- Au (at 1000 nm, fcc): refractive index (experimental) 0.18
- As2S3 (amorphous, film, at 1550 nm, after light exposure): refractive index (experimental) 2.4
- (NH4)3H(SO4)2 (at 589 nm, letovicite, greatest principal value): refractive index (experimental) 1.5
- Pb8OCl6(As2O5)2 (P21/c, at 589 nm, gebhardite, least principal value): refractive index (experimental) 2.1
- B2O3 (at 589 nm, hexagonal, only one index listed): refractive index (experimental) 1.6
- H2O (at 589 nm, ice, in the basal plane, 269 K): refractive index (experimental) 1.3
- (UO2)6(SO4)(OH)10(H2O)12 (at 589 nm, uranopilite, middle principal value): refractive index (experimental) 1.6
- CoCl2(H2O)6 (at 589 nm, albrittonite, least principal value): refractive index (experimental) 1.5
- Al2O3 (at 589 nm, corundum, star sapphire): refractive index (experimental) 1.8
- CaMgSi2O6 (at 589 nm, diopside, middle principal value): refractive index (experimental) 1.7
- CoTh(NO3)6(H2O)8 (at 589 nm, least principal value): refractive index (experimental) 1.5
- Ca3Al2O6(H2O)18 (at 589 nm, orthorhombic, least principal value): refractive index (experimental) 1.5
- SrTiO3 (at 1000 nm): refractive index (experimental) 2.3
- SrAl4O7 (at 589 nm, least principal value): refractive index (experimental) 1.6
- KI (at 589.3 nm, 296 K): refractive index (experimental) 1.7
- Mg(OH)2 (P-3m1, at 589 nm, brucite, single listed value): refractive index (experimental) 1.6
- Mn3Al2Si3O12 (at 589 nm, spessartite, natural mineral): refractive index (experimental) 1.8
- CsBr (film, at 3300 nm): refractive index (experimental) 1.7
- Si (at 1550 nm, 500 K): refractive index (experimental) 3.5
- MnSn(OH)6 (Pn-3m, at 589 nm, wickmanite): refractive index (experimental) 1.7
- BaZrSi3O9 (at 589 nm, bazirite, along c): refractive index (experimental) 1.7
- NaCaB5O9(H2O)8 (at 589 nm, ulexite, middle principal value): refractive index (experimental) 1.5
- AgGaS2 (I-42d, at 525 nm, along c): refractive index (experimental) 2.6
- K2Fe(SO4)2(H2O)6 (at 434 nm, least principal value): refractive index (experimental) 1.5
- CaAl4O7 (C2/c, at 589 nm, grossite, greatest principal value): refractive index (experimental) 1.7
- MnOOH (at 589 nm, manganite (γ), least principal value): refractive index (experimental) 2.2
- LiNbO3 (at 1000 nm, in the basal plane): refractive index (experimental) 2.2
- Ca0.6Fe1.4Si2O6 (at 589 nm, clinopyroxene, least principal value): refractive index (experimental) 1.7
- Ba2Ti(SiO4)2 (at 589 nm, middle principal value): refractive index (experimental) 1.8
- NaCl (infrared window material): refractive index (experimental) 1.5
- SiO2 (amorphous, film, plasma-deposited, contains 2-9 at.% H): refractive index (experimental) 1.5
- Mg(BrO3)2(H2O)6 (at 589 nm, cubic): refractive index (experimental) 1.5